Laboratory data

compound	refractive index (experimental)
PbF2 (at 589 nm, 8-coordinate polymorph)	1.766
K2Al12O19 (at 589 nm, β-alumina, in the basal plane)	1.668
NaMnFe2(PO4)3 (C2/c, at 589 nm, alluaudite, natural sample, Fe/Mn = 2.29, least principal value)	1.782
InP (at 746.9 nm, 740 K)	3.5386
S (at 589 nm, sulfur (mineral), least principal value)	1.9579
SiO2 (amorphous, film, as-deposited PECVD at 300 C, slightly silicon-rich)	1.47
Na2S2O3(H2O)5 (P21/c, at 589 nm, least principal value)	1.4886
FeSO4(H2O)5 (at 589 nm, middle principal value)	1.536
HIO3 (at 632.8 nm, α, greatest principal value)	1.98
C (Fd-3m, film, at 656 nm, diamond, CVD film)	2.41
SrWO4 (I41/a, at 632.8 nm, scheelite, along c)	1.8807
CaSO4(H2O)0.5 (C2, at 589 nm, hemihydrate, monoclinic, greatest principal value)	1.5836
SiO2 (at 589 nm, coesite-like, greatest principal value)	1.599
Ta2O5 (film, sol-gel coating)	2.1
Ce2O3	1.95
BaTiO3 (at 514.5 nm, tetragonal, in the basal plane)	2.494
NiSO4(H2O)7 (at 486 nm, orthorhombic, greatest principal value)	1.4981
Y3Sc2Ga3O12 (Ia-3d, at 1064 nm, garnet)	1.92
LiNbO3 (at 441.6 nm, congruently melting composition, slightly Li-deficient, along c, 297.65 K)	2.2887
(NH4)2Fe(SO4)2(H2O)6 (at 589 nm, monoclinic, middle principal value, 298 K)	1.492
BaTiO3 (at 546 nm, tetragonal perovskite, in the basal plane)	2.44
ZnFe4(SO4)6(OH)2(H2O)20 (P-1, at 589 nm, zincocopiapite, greatest principal value)	1.586
HgS (at 671 nm, vermilion, artificial pigment, in the basal plane)	2.81
Mg3La2(NO3)12(H2O)24 (at 656 nm, along c)	1.5112